Experimental results

TlBa2CaCu2O7 (ceramic, 1212, maximum, quenched in nitrogen, oxygen loss about 0.035 per formula) by measurement -> superconducting temperature 110 K
B4ErRh4 (B4LuRh4 type) by measurement -> superconducting temperature 4.3 K
TlBa2Ca3Cu4O11 (Tl-1234, nominal formula, oxygen content slightly off-stoichiometric (y unspecified)) by measurement -> superconducting temperature 122 K
InSb (β-Sn type, high-pressure phase retained at 1 bar, made at 30 kbar) by measurement -> superconducting temperature 2.1 K
NbH0.1 (body-centred cubic) by measurement -> superconducting temperature 7.38 K
Re3Mo (I-43m, alpha-manganese) by measurement -> superconducting temperature 9.8 K
Nb (Im-3m, bcc, onset, unreacted cold-worked Nb in Nb3Al wire) by measurement -> superconducting temperature 9 K
La2IOs2 by measurement -> superconducting temperature 12 K
Nb0.495Zr0.5 (Im-3m, β (bcc)) by measurement -> superconducting temperature 10.2 K
Au2Bi by measurement -> superconducting temperature 1.92 K
YBa2Cu3O6.92 (powder, orthorhombic Y123) by measurement -> superconducting temperature 93.5 K
Nb2SnV by measurement -> superconducting temperature 9.8 K
Nb3In (Pm-3n, A15) by measurement -> superconducting temperature 9.2 K
LaO0.89F0.11FeAs (1e+21 carriers per cm³) by measurement -> superconducting temperature 28.2 K
Ti75Nb15Ta10 (polycrystal, nominal composition, cast and homogenized) by measurement -> superconducting temperature 6.7 K
NaFe0.95Co0.05As by measurement -> superconducting temperature 18 K
SnV3 by measurement -> superconducting temperature 3.8 K
Bi2Sr2CaCu2O8 (not annealed) by measurement -> superconducting temperature 89 K
Tl0.5Pb0.5Sr2Ca0.8Y0.2Cu2O7 (highest value reported; oxygen content 7-delta) by measurement -> superconducting temperature 110 K
Bi2Ca2Sr2Cu3O10 (nominal oxygen content, optimum Tc) by measurement -> superconducting temperature 110 K
ErBa2Cu3O7 (ceramic, orthorhombic 1-2-3, zero resistance; oxygen content 7-delta) by measurement -> superconducting temperature 94.2 K
Cr14Mo26W12Re35Ru13C20 (β-Mn type) by measurement -> superconducting temperature 3.35 K
YBa2Cu3O7 (film, Y-123, coated conductor on buffered Hastelloy) by measurement -> superconducting temperature 92 K
Nb3S4 (hexagonal) by measurement -> superconducting temperature 3.8 K